Laboratory data

| compound | heat capacity [J/(mol K)], experimental |
|---|---|
| Hg2Cl2 (293 K) | 100 |
| CaCl2 (mean over 0-100 C, 273 to 373 K) | 76.5 |
| CrN (298.15 K) | 52.35 |
| AgGaGeS4 (Fdd2, 298 K) | 169 |
| Na2O2 (298 K) | 90 |
| Al2O3 (ceramic, 99.5% purity) | 79.5 |
| Hf (α, 300 K) | 25 |
| Mg (273 to 373 K) | 25.45 |